- NaFePO4 (Pnma, olivine): Néel temperature (measured) 50 K
- CeAl: Néel temperature (measured) 10 K
- BaVS3: Néel temperature (measured) 30 K
- Cr1.996Fe0.004O3 (R-3c, corundum): Néel temperature (measured) 305 K
- GdFeO3 (orthorhombic perovskite): Néel temperature (measured) 657 K
- Gd2NiGe3 (polycrystal, AlB2-derived hexagonal): Néel temperature (measured) 8 K
- Nd0.5Sr0.5MnO3 (Pnma, CE-type, concomitant with charge ordering, from ferromagnetic metal on cooling): Néel temperature (measured) 160 K
- RbMnF4(H2O) (canted, weak ferromagnetism): Néel temperature (measured) 8.3 K
- Dy (bulk, approximate, paramagnetic to spiral antiferromagnetic): Néel temperature (measured) 180 K
- PrBa2Cu3O7 (onset of deviation from Curie-Weiss behaviour; oxygen content 7-delta): Néel temperature (measured) 14 K
- Ce5Rh3 (upper of two transitions, second sublattice orders at 2.4 K): Néel temperature (measured) 4.2 K
- Cr0.997Al0.003: Néel temperature (measured) 300 K